Laboratory data

Researchers measured TiO2 (P42/mnm, rutile) and found that its melting point is 2143 K.
When NdSe is measured, the melting point is 2100 K.
When SO2 is measured, the melting point is 197.68 K.
Researchers measured CaSiO3 (pseudowollastonite, congruent, 1968 temperature scale) and found that its melting point is 1821 K.
Researchers measured Rb and found that its melting point is 312.7 K.
Researchers measured HgSe and found that its melting point is 1070 K.
When NbC (cubic) is measured, the melting point is 3772 K.
When PFBr2 is measured, the melting point is 158 K.
Researchers measured FeO (approximate) and found that its melting point is 1640 K.
Researchers measured RbCl and found that its melting point is 991 K.
When VC0.88 (Fm-3m, B1) is measured, the melting point is 2970 K.
When CdSb (Pbca, orthorhombic, congruent) is measured, the melting point is 729 K.
When Sc (cubic) is measured, the melting point is 1814 K.
When Gd is measured, the melting point is 1600 K.
Researchers measured CdTe and found that its melting point is 1366 K.
When PbS (maximum melting point, slightly off stoichiometry) is measured, the melting point is 1400 K.
When In2I4 is measured, the melting point is 485.15 K.
Researchers measured BrCN and found that its melting point is 324.5 K.
When H2 (solid, parahydrogen, triple point) is measured, the melting point is 13.8 K.
When P4O10 (rhombic) is measured, the melting point is 844 K.
When Pr (Im-3m, β, bcc) is measured, the melting point is 1204 K.
When Co (fcc) is measured, the melting point is 1766 K.
Researchers measured Cd3(PO4)2 and found that its melting point is 1453 K.
When K3Bi is measured, the melting point is 944 K.